Experimental results

NaCu4(AsO4)3 (at 589 nm, greatest principal value) | experimental | refractive index 2
Mg2P2O7 (at 589 nm, monoclinic, middle principal value) | experimental | refractive index 1.6